WSi2 (I4/mmm, C11b, 100 g load) by measurement -> microindentation hardness 1310 kgf/mm²
Be (film, deposited at 760-790 °C, 298 K) by measurement -> microindentation hardness 170 kgf/mm²
NbC0.89 by measurement -> microindentation hardness 1960 kgf/mm²
W2B5 (hexagonal) by measurement -> microindentation hardness 2530 kgf/mm²
MnSe (Fm-3m, NaCl type) by measurement -> microindentation hardness 83 kgf/mm²
ZrB2 by measurement -> microindentation hardness 2250 kgf/mm²
CrSi2 (hexagonal, 100 g load) by measurement -> microindentation hardness 1150 kgf/mm²
Al0.454Mg0.546 (polycrystal, γ, 50 g load) by measurement -> microindentation hardness 230 kgf/mm²
ZrSi2 by measurement -> microindentation hardness 1060 kgf/mm²
CrB2 (50 g load, 293 K) by measurement -> microindentation hardness 2250 kgf/mm²
LuB12 (UB12 type, 100 g load) by measurement -> microindentation hardness 2900 kgf/mm²
Mo (film, deposited at 804 °C, grain size 19 um) by measurement -> microindentation hardness 186 kgf/mm²
Ni (film, electrodeposited from chloride bath at 60 C, periodically reversed current, 50 g load) by measurement -> microindentation hardness 145 kgf/mm²
SiC by measurement -> microindentation hardness 3500 kgf/mm²
HfN (cubic) by measurement -> microindentation hardness 1650 kgf/mm²
Mo3Si (100 g load) by measurement -> microindentation hardness 1300 kgf/mm²